Experimental results

SiO2 (amorphous, film, for Na) by measurement -> diffusion prefactor D0 0.05 cm²/s
Pb0.8Tl0.2 (for Tl, 480 to 598 K) by measurement -> diffusion prefactor D0 0.35 cm²/s
Hf (polycrystal, α, host contains 1.5 wt% Zr, for C, 1393 to 2033 K) by measurement -> diffusion prefactor D0 74 cm²/s
Ti (polycrystal, β, second of two listed Arrhenius terms, for Cr, 1223 to 1873 K) by measurement -> diffusion prefactor D0 4.9 cm²/s
CsCl (for Cs, 630 to 730 K) by measurement -> diffusion prefactor D0 1.1 cm²/s
Si (for Sb, 1463 to 1671 K) by measurement -> diffusion prefactor D0 13 cm²/s
Fe2O3 (for Fe, 1033 to 1573 K) by measurement -> diffusion prefactor D0 40000 cm²/s
Ti (polycrystal, β, for Sc, 1192 to 1563 K) by measurement -> diffusion prefactor D0 0.0021 cm²/s
Si (for P, 1223 to 1423 K) by measurement -> diffusion prefactor D0 3.6 cm²/s
Ag0.9947Sb0.0053 (for Ag, 823 to 1173 K) by measurement -> diffusion prefactor D0 0.38 cm²/s
Zr (P63/mmc, α, 0-29 at.% O, for O, 673 to 973 K) by measurement -> diffusion prefactor D0 0.014 cm²/s
Si (for Se, 1073 to 1523 K) by measurement -> diffusion prefactor D0 2.5 cm²/s